Experimental results

composition	magnetic order (experimental)
Er1.2Mo6S8	antiferromagnetic
Ho3Fe5O12 (garnet)	ferrimagnetic
(CoCl)LaNb2O7	antiferromagnetic
SrFeO2.5 (powder, brownmillerite, moments along c axis)	antiferromagnetic
CoTiO3 (rhombohedral, corundum-related)	antiferromagnetic
Fe(OH)2	antiferromagnetic
Na0.75CoO2 (A-type)	antiferromagnetic
TbNi2Ge2	antiferromagnetic